Experimental results

BaWO4 (I41/a, scheelite, to monoclinic fergusonite structure, 298 K) was studied experimentally, and its transition pressure equals 7 GPa.
Ti (to delta, 300 K) was studied experimentally, and its transition pressure equals 150 GPa.
As measured, PuSe (Fm-3m, NaCl type, to CsCl structure) is found to have a transition pressure of 35 GPa.
AgNO3 (II-III phase boundary, 273 K) was studied experimentally, and its transition pressure equals 3.14 GPa.
SiO2 (quartz, to coesite, nominal pressure on decompression, salt cell, 1273 K) was studied experimentally, and its transition pressure equals 3.09 GPa.
CuFeO2 (R-3m, delafossite, to monoclinic C2/c, approximate) was studied experimentally, and its transition pressure equals 18 GPa.
CdTe (F-43m, zincblende, to cinnabar structure, pressure increase) was studied experimentally, and its transition pressure equals 3.4 GPa.
Fe(IO3)3 (second isostructural transition) was studied experimentally, and its transition pressure equals 6 GPa.
CrN (polycrystal, cubic, to orthorhombic, 298 K) was studied experimentally, and its transition pressure equals 0.6 GPa.
As measured, CsBr (CsCl type, to a structure with coordination above 8) is found to have a transition pressure of 53 GPa.
SiO2 (α-quartz, to quartz II, on slow compression) was studied experimentally, and its transition pressure equals 21 GPa.
As measured, Mg (hcp, to bcc) is found to have a transition pressure of 50 GPa.
Na0.62WO3 (P4/mbm, tetragonal perovskite, C4/mmb, to doubly-tilted tetragonal I4/mmm, reversible) was studied experimentally, and its transition pressure equals 1.8 GPa.
ZnS (Fm-3m, halite structure, to orthorhombic Cmcm structure) was studied experimentally, and its transition pressure equals 65 GPa.
As measured, PbSe (metallization) is found to have a transition pressure of 16 GPa.
As measured, Sb2O3 (Fd-3m, cubic Sb4O6, second-order isostructural transition, methanol-ethanol medium) is found to have a transition pressure of 3.5 GPa.
Pm (P63/mmc, hP4-La type, to cF4-Cu type, 298 K) was studied experimentally, and its transition pressure equals 10 GPa.
As measured, Pb (I, to Pb II, 298 K) is found to have a transition pressure of 13 GPa.
As measured, CaAl2Si2O8 (P-1, anorthite, P-1, to I-1 anorthite, approximate) is found to have a transition pressure of 2.7 GPa.
Ce (Fm-3m, cF4-Cu type, to mC4-Ce type, 298 K) was studied experimentally, and its transition pressure equals 5.1 GPa.
AgNO3 (III-IV transition, 273 K) was studied experimentally, and its transition pressure equals 4.2365 GPa.
TlSe (I4/mcm, TlSe type, to CsCl type, approximate) was studied experimentally, and its transition pressure equals 27 GPa.
Se (to Se-V, 300 K) was studied experimentally, and its transition pressure equals 77 GPa.
As measured, Al (Fm-3m, fcc, to hcp, 297 K) is found to have a transition pressure of 217 GPa.